CuGa₃Se₅ is known to have a forbidden gap of 1.82 eV. CuY has a forbidden gap of 0 eV. It is a metal.